Pr (elastic, 0 K) | experimental | Debye temperature 146 K
Ir2Ga9 (Pc, Rh2Ga9 type) | experimental | Debye temperature 325 K
Ga (low temperature limit) | experimental | Debye temperature 320 K
YBa2Cu3O7 (low-temperature limit; optimal oxygen content, O7-δ, calorimetric) | experimental | Debye temperature 430 K